SiO2 (quartz, trigonal) was studied experimentally, and its elastic constant C13 equals 11.9 GPa. KAlSi3O8 (microcline, treated as monoclinic, 298 K) was studied experimentally, and its elastic constant C13 equals 27 GPa. Mg (P63/mmc, hcp, 298 K) was studied experimentally, and its elastic constant C13 equals 21 GPa. H2O (hexagonal ice) was studied experimentally, and its elastic constant C13 equals 5.82 GPa. NbO2 (tetragonal, 293 K) was studied experimentally, and its elastic constant C13 equals 171 GPa. As measured, Mg0.84Fe0.16SiO3 (orthorhombic (bronzite)) is found to have an elastic constant C13 of 57.3 GPa. Zn (hexagonal, 670 K) was studied experimentally, and its elastic constant C13 equals 50.2 GPa. TiO2 (P42/mnm, rutile) was studied experimentally, and its elastic constant C13 equals 146.6 GPa. As measured, Mg1.8Fe0.2SiO4 (olivine, 700 K) is found to have an elastic constant C13 of 67.2 GPa. Na2SO4 (orthorhombic) was studied experimentally, and its elastic constant C13 equals 26 GPa. As measured, Ti (P63/mmc, hcp, 873 K) is found to have an elastic constant C13 of 68.8 GPa. Tl (P63/mmc, hcp, 300 K) was studied experimentally, and its elastic constant C13 equals 29 GPa. CaCO3 (R-3c, calcite, 298 K) was studied experimentally, and its elastic constant C13 equals 50.76 GPa. PbMg0.2233Nb0.4467Ti0.33O3 (domain-engineered multidomain, (001) cut, macroscopic 4mm, 298 K) was studied experimentally, and its elastic constant C13 equals 102 GPa. As measured, Zn (hexagonal, adiabatic, 298 K) is found to have an elastic constant C13 of 50 GPa. As measured, Co (P63/mmc, α (hcp), adiabatic, 298 K) is found to have an elastic constant C13 of 101.9 GPa. In (77 K) was studied experimentally, and its elastic constant C13 equals 44.57 GPa. As measured, LaF3 (trigonal, 298 K) is found to have an elastic constant C13 of 59 GPa. As measured, Ti (P63/mmc, hcp, 73 K) is found to have an elastic constant C13 of 68 GPa. ZnO (P63mc, zincite, constant electric field, 298 K) was studied experimentally, and its elastic constant C13 equals 106.1 GPa. CdSe (P63mc, wurtzite) was studied experimentally, and its elastic constant C13 equals 39.3 GPa. ZrSiO4 (zircon, 298 K) was studied experimentally, and its elastic constant C13 equals 154.2 GPa. As measured, CdSe (hexagonal, constant electric field) is found to have an elastic constant C13 of 39.3 GPa. LiTaO3 (constant electric field, 298 K) was studied experimentally, and its elastic constant C13 equals 80 GPa. TeO2 (tetragonal 422) was studied experimentally, and its elastic constant C13 equals 22 GPa. As measured, LiNbO3 (constant electric field) is found to have an elastic constant C13 of 69.34 GPa. As measured, Zn (298 K) is found to have an elastic constant C13 of 50.1 GPa. ZnO (bulk) was studied experimentally, and its elastic constant C13 equals 104.6 GPa. Ag0.3Zn0.7 (hcp) was studied experimentally, and its elastic constant C13 equals 64 GPa. AlN (P63mc, film, wurtzite, c-axis oriented, dc magnetron sputtered on Si3N4/Si(100)) was studied experimentally, and its elastic constant C13 equals 123 GPa. Zn was studied experimentally, and its elastic constant C13 equals 50.8 GPa. Be (hexagonal, 225 K) was studied experimentally, and its elastic constant C13 equals 13 GPa.